{"formula": "MnZrF6 (powder, hexagonal, LiSbF6 type)", "source": "experimental", "unit cell": "a = 5.77 Å, c = 14.14 Å"}
{"formula": "AuPb2BiTe2S3 (buckhornite, orthorhombic)", "source": "experimental", "unit cell": "a = 4.092 Å"}
{"formula": "Y17O14F23 (fluorite-derived ordered superstructure, long-period superstructure repeat, ideal composition of assigned stacking)", "source": "experimental", "unit cell": "c = 94 Å"}
{"formula": "Ta2O5 (orthorhombic, possibly a subcell)", "source": "experimental", "unit cell": "a = 6.18 Å, b = 3.66 Å, c = 3.89 Å"}